Reported measurements

According to lab measurements, LiNbO3 has a melting point of 1240 °C.
In the laboratory, Ca3(VO4)2 (incongruent) shows a melting point of 1380 °C.
According to lab measurements, Ga3Rb (incongruent, approximate) has a melting point of 520 °C.
In the laboratory, Ca9YbF21 shows a melting point of 1420 °C.
In the laboratory, Ag2S shows a melting point of 841 °C.
According to lab measurements, La2Be2O5 (monoclinic, Nd-doped laser crystal) has a melting point of 1361 °C.
In the laboratory, Ag5Te3 (high stutzite, incongruent) shows a melting point of 420 °C.
According to lab measurements, Ca2Nb2O7 has a melting point of 1565 °C.
According to lab measurements, Co(IO3)2(H2O)6 (melt decomposes) has a melting point of 61 °C.
According to lab measurements, Sb (metallic (γ)) has a melting point of 630 °C.
In the laboratory, AgTaO3 shows a melting point of 1172 °C.
According to lab measurements, HgI2 (after solid-solid transition at 127 C) has a melting point of 250 °C.
According to lab measurements, K has a melting point of 58 °C.
In the laboratory, CaZrO3 (monoclinic) shows a melting point of 2330 °C.
According to lab measurements, ZrC (Fm-3m, NaCl type (B1)) has a melting point of 3532 °C.
According to lab measurements, USi (Pnma, B27 type, incongruent) has a melting point of 1575 °C.
In the laboratory, ZrSi (orthorhombic) shows a melting point of 2150 °C.
In the laboratory, Ba6Dy2Al4O15 shows a melting point of 1650 °C.
According to lab measurements, TaN (hexagonal) has a melting point of 3090 °C.
According to lab measurements, MgCaV2O7 (incongruent) has a melting point of 885 °C.
In the laboratory, Cu3P shows a melting point of 1005 °C.
According to lab measurements, K3NbF8 has a melting point of 760 °C.
In the laboratory, GeS (orthorhombic) shows a melting point of 665 °C.
In the laboratory, KIO3 (monoclinic) shows a melting point of 560 °C.